Experimental results

| compound | Néel temperature [K], experimental |
|---|---|
| Mn3GaN0.9 (perovskite, on cooling, first-order transition) | 313 |
| CeAl2Ga2 | 8.5 |
| MnCl2 (CdCl2 type) | 1.96 |
| Tb2RhSi3 (AlB2-derived hexagonal) | 11 |
| Li0.9Cr0.9Ni0.2O2 (R-3m, α-NaFeO2 type, from susceptibility curve) | 6 |
| CePt3B (P4mm, polycrystal) | 7.8 |
| Sr2CuO3 | 5 |
| Na2NiCoF7 | 126 |
| FeF2 | 77 |
| NaFeO2 (R-3m, α, onset of incommensurate spin-density-wave order; further transitions at lower temperature) | 11 |
| FeF3 (R-3c, approximate; canted antiferromagnet) | 362 |
| NdNiO3 (perovskite, Ni spin ordering) | 201 |